When LiYF4 (laser crystal, rare-earth-doped, along a) is measured, the thermal conductivity is 6 W/(m K). When TiC (293 to 373 K) is measured, the thermal conductivity is 11 W/(m K). Researchers measured Fe0.71Ni0.29 (polycrystal, 293 K) and found that its thermal conductivity is 13 W/(m K). When TiNi (298 K) is measured, the thermal conductivity is 10 W/(m K). Researchers measured Ba0.24Co4Sb12 (filled skutterudite, 298 K) and found that its thermal conductivity is 4.8 W/(m K). Researchers measured AlN (ceramic, sintered body with small Y2O3 and BN additions, representative value, 298 K) and found that its thermal conductivity is 170 W/(m K). Researchers measured B4C (B4C type) and found that its thermal conductivity is 27 W/(m K). When Dy3Ga5O12 (Ia-3d, garnet, 300 K) is measured, the thermal conductivity is 3.1 W/(m K). Researchers measured AlN (hexagonal, 1000 K) and found that its thermal conductivity is 42 W/(m K). When Pb (pure, 223 K) is measured, the thermal conductivity is 35.7 W/(m K). When In (solid at melting point, 430 K) is measured, the thermal conductivity is 76 W/(m K). When Y2O3 (Ia-3, bixbyite, 200 K) is measured, the thermal conductivity is 20 W/(m K). When Tl (300 K) is measured, the thermal conductivity is 46.1 W/(m K). Researchers measured CaCl2(H2O)6 (representative solid-phase value) and found that its thermal conductivity is 1.1 W/(m K). When Al2O3 (ceramic, 99.5% alumina, commercial grade, 293 K) is measured, the thermal conductivity is 31.4 W/(m K). When Si3N4 (ceramic, with 1% MgO, 773 K) is measured, the thermal conductivity is 21 W/(m K). Researchers measured Nb (293 K) and found that its thermal conductivity is 51.9 W/(m K). When Ni (273 K) is measured, the thermal conductivity is 83.9 W/(m K). When Pd (smoothed fit to data, 1800 K) is measured, the thermal conductivity is 117.13 W/(m K). Researchers measured MgO (ceramic, approximate typical value, dense, fine-grained, 298 K) and found that its thermal conductivity is 40 W/(m K). Researchers measured Cu0.706Zn0.294 (273.2 K) and found that its thermal conductivity is 106 W/(m K). Researchers measured Cu2Te (polycrystal, total, spark plasma sintered, heavily p-type from probable Cu vacancies, 300 K) and found that its thermal conductivity is 4 W/(m K). When Ti (99.99% pure, upper of two data sets, 100 K) is measured, the thermal conductivity is 35 W/(m K). Researchers measured Al2O3 (R-3c, sapphire, along 36 deg to c, 77 K) and found that its thermal conductivity is 1100 W/(m K). When Hf (total, at twice the Debye temperature) is measured, the thermal conductivity is 23 W/(m K). Researchers measured Yb0.056Y0.944Al3(BO3)4 (Yb 5.6 at.%, 300 K) and found that its thermal conductivity is 4.7 W/(m K). Researchers measured H2O (P63/mmc, ice Ih) and found that its thermal conductivity is 2.51 W/(m K). When Sr (fcc, 298 K) is measured, the thermal conductivity is 35.3 W/(m K). Researchers measured Cu0.169Ni0.831 (373 K) and found that its thermal conductivity is 25.586 W/(m K). Researchers measured Cr (298 K) and found that its thermal conductivity is 91 W/(m K). When HfC is measured, the thermal conductivity is 22 W/(m K). Researchers measured Si3N4 (ceramic) and found that its thermal conductivity is 60 W/(m K).